Values from experiment

## Fe2P (C22)
Measured results
unit cell: a = 5.87 Å, c = 3.46 Å